Experimental results

La0.3Sr0.7Ti0.4Co0.6O3 (Pm-3m, powder, cubic perovskite, includes chemical expansion from oxygen loss, 573 to 1173 K) | lab-measured | linear thermal expansion coefficient 26.3 10⁻⁶/K
Zn (hexagonal, in the basal plane, 298 K) | lab-measured | linear thermal expansion coefficient 14 10⁻⁶/K
CeSn3 (provisional reference values, 293 K) | lab-measured | linear thermal expansion coefficient 23.3 10⁻⁶/K
Si3N4 (in the basal plane, 300 K) | lab-measured | linear thermal expansion coefficient 1.1 10⁻⁶/K
In (293 K) | lab-measured | linear thermal expansion coefficient 29 10⁻⁶/K
KZr2P3O12 (along a, 298 to 1273 K) | lab-measured | linear thermal expansion coefficient -4.4 10⁻⁶/K
Si (Fd-3m, diamond, along a) | lab-measured | linear thermal expansion coefficient 2.6 10⁻⁶/K
(Mo0.52Nb0.48)5Si3 (I4/mcm, powder, W5Si3 type, along c, 293 to 773 K) | lab-measured | linear thermal expansion coefficient 12.4 10⁻⁶/K
La0.6Sr0.4Co0.2Fe0.8O3 (perovskite, oxygen-deficient (3-delta)) | lab-measured | linear thermal expansion coefficient 17.5 10⁻⁶/K
Cu0.7Zn0.3 | lab-measured | linear thermal expansion coefficient 20 10⁻⁶/K
BeO (ceramic, 99.5% beryllia substrate) | lab-measured | linear thermal expansion coefficient 8.5 10⁻⁶/K
Sn (I41/amd, β, along c) | lab-measured | linear thermal expansion coefficient 32.4 10⁻⁶/K